Experimental results

Measurements on Ca4Bi6O13 (298.15 K) yield a heat capacity of 504.1 J/(mol K).
Measurements on Yb (298.15 K) yield a heat capacity of 25.5 J/(mol K).
Measurements on TiN (Fm-3m, B1, 298.15 K) yield a heat capacity of 37.1 J/(mol K).
By experiment, one obtains for Cu (electrolytic conductor grade) a heat capacity of 24.5 J/(mol K).
By experiment, one obtains for Be (293 to 373 K) a heat capacity of 17.9 J/(mol K).
By experiment, one obtains for S (α, mean over range, 273 to 373 K) a heat capacity of 23.4 J/(mol K).
Measurements on BiBr3 (298 K) yield a heat capacity of 109 J/(mol K).
By experiment, one obtains for RbI (283 K) a heat capacity of 51.6 J/(mol K).